Values from experiment

Experiment gives K0.5Mn2O4(H2O)1.4 (birnessite) a unit cell of c = 7.18 Å.
Experiment gives Ba7.99Ga15.91Cu0.009Sn30.08 (I-43m, type-VIII clathrate, 300 K) a unit cell of a = 11.59 Å.
Experiments find that RuAs2 (loellingite, 298 K) has a unit cell of c = 2.97 Å.
Experiments find that Au7Ga (α', Nd type) has a unit cell of a = 2.87 Å.